{"formula": "Eu2GeS4 (β, monoclinic, 380 K)", "source": "measured", "unit cell": "a = 6.643 Å"}
{"formula": "Xe (Fm-3m, fcc)", "source": "measured", "unit cell": "a = 6.25 Å"}
{"formula": "BeAl2O4 (chrysoberyl)", "source": "measured", "unit cell": "b = 9.39 Å, c = 5.47 Å"}
{"formula": "CdS (hexagonal)", "source": "measured", "unit cell": "a = 4.137 Å"}
{"formula": "Yb3Sn2S7 (orthorhombic Pbam)", "source": "measured", "unit cell": "a = 11.5 Å, b = 12.58 Å, c = 3.95 Å"}
{"formula": "Pu (γ (orthorhombic), 508 K)", "source": "measured", "unit cell": "a = 3.159 Å, b = 5.768 Å, c = 10.162 Å"}
{"formula": "CoCl2(H2O)6", "source": "measured", "unit cell": "a = 10.38 Å, b = 7.048 Å, c = 6.626 Å"}
{"formula": "W2Zr (face-centered cubic)", "source": "measured", "unit cell": "a = 7.61 Å"}
{"formula": "PbFe3(OH)6(AsO4)(SO4) (R-3m, beudantite)", "source": "measured", "unit cell": "a = 7.315 Å, c = 17.035 Å"}
{"formula": "CaH2 (orthorhombic)", "source": "measured", "unit cell": "a = 6.851 Å, b = 5.948 Å, c = 3.607 Å"}
{"formula": "Li3AlP2 (orthorhombic)", "source": "measured", "unit cell": "c = 11.731 Å"}
{"formula": "Fe2W (C41)", "source": "measured", "unit cell": "a = 4.73 Å, c = 7.73 Å"}
{"formula": "NbGa3 (I4/mmm, TiAl3 type)", "source": "measured", "unit cell": "c = 8.74 Å"}
{"formula": "SiP2O7 (K6_1 type)", "source": "measured", "unit cell": "a = 7.48 Å"}
{"formula": "ZnS (P63mc, 2H wurtzite, pure end member of linear composition fit)", "source": "measured", "unit cell": "a = 3.823 Å, c = 6.256 Å"}
{"formula": "K2Ta2O3F6", "source": "measured", "unit cell": "a = 10.212 Å, b = 5.581 Å, c = 14.499 Å"}
{"formula": "CaHfO3 (orthorhombic)", "source": "measured", "unit cell": "b = 7.94 Å"}
{"formula": "FeOOH (goethite (alpha))", "source": "measured", "unit cell": "a = 4.596 Å, b = 9.957 Å, c = 3.021 Å"}
{"formula": "K2Ca4(Si7AlO17(OH)2)2(H2O)6 (hydrodelhayelite, Pnm2_1 setting)", "source": "measured", "unit cell": "a = 6.648 Å, b = 23.846 Å, c = 7.073 Å"}
{"formula": "GaSb (F-43m, zincblende, 77 K)", "source": "measured", "unit cell": "a = 6.095 Å"}
{"formula": "RbReO4 (I41/a, scheelite)", "source": "measured", "unit cell": "a = 5.803 Å, c = 13.167 Å"}
{"formula": "Sr10(PO4)6F2 (hexagonal)", "source": "measured", "unit cell": "a = 9.72 Å, c = 7.289 Å"}
{"formula": "ZrAl3 (Pm-3m, L1_2, metastable cubic phase)", "source": "measured", "unit cell": "a = 4.073 Å"}
{"formula": "KMnLa3F12 (tetragonal)", "source": "measured", "unit cell": "a = 8.406 Å, c = 11.853 Å"}